Laboratory data

formula & method & density [g/cm³] \\
\hline
NiP2 (synthesised at 65 kbar) & experiment & 4.7 \\
FeAsS (arsenopyrite) & experiment & 6.08 \\
Ca4Al6Si6O24CO3 (meionite, specific gravity of mineral, 298 K) & experiment & 2.78 \\
Al2O3 (ceramic, sintered ceramic, bulk density) & experiment & 3.95 \\
CuPb3TeO5(OH)2(CO3) (agaite, orthorhombic, calculated from X-ray cell) & experiment & 6.993 \\
TiO (298 K) & experiment & 4.888 \\
Au (Fm-3m, 273 K) & experiment & 19.309 \\
Pb3Sb8S15 (C2/c, fülöppite) & experiment & 5.22 \\
VB2 (hexagonal) & experiment & 5.066 \\
Ag0.4966Pd0.5034 & experiment & 11.2 \\
ZnCO3 (R-3c, smithsonite) & experiment & 4.3 \\
BaFe0.5Re0.5O3 (perovskite, from unit-cell volume) & experiment & 7.799 \\
PH3 (103 K) & experiment & 0.896 \\
TiO2 (P42/mnm, rutile) & experiment & 4.17 \\
CoTe (hexagonal, 298 K) & experiment & 8.8 \\
CrN (face-centred cubic) & experiment & 6.1 \\